Experimental results

## Ni0.815Co0.185
Lab-measured results
resistivity: 11 μΩ cm

## Al65Cu21Ru14 (icosahedral quasicrystal, 300 K)
Lab-measured results
resistivity: 5983 μΩ cm

## Rh
Lab-measured results
resistivity: 4.61 μΩ cm

## Au (intrinsic part, residual resistivity subtracted, 1200 K)
Lab-measured results
resistivity: 11.299 μΩ cm

## Al (polycrystal, 100 K)
Lab-measured results
resistivity: 0.442 μΩ cm

## Cu (150 K)
Lab-measured results
resistivity: 0.7 μΩ cm

## Cu (298 K)
Lab-measured results
resistivity: 1.712 μΩ cm

## Ni0.5Fe0.5 (polycrystal, nominal 50% Ni, 25 um ribbon)
Lab-measured results
resistivity: 45 μΩ cm

## Ag (99.999% pure or purer, bulk, total resistivity, 500 K)
Lab-measured results
resistivity: 2.875 μΩ cm

## Bi (along a, 298 K)
Lab-measured results
resistivity: 109 μΩ cm

## Na (100 K)
Lab-measured results
resistivity: 1.158 μΩ cm

## Pt (conductivity, approximate value)
Lab-measured results
resistivity: 10.6 μΩ cm

## Hf (P63/mmc, hcp, 293 K)
Lab-measured results
resistivity: 33.1 μΩ cm

## Pa (298 K)
Lab-measured results
resistivity: 19.3 μΩ cm

## Eu (293 K)
Lab-measured results
resistivity: 90.06 μΩ cm

## Ho (polycrystal, hexagonal close-packed, 1273 K)
Lab-measured results
resistivity: 195 μΩ cm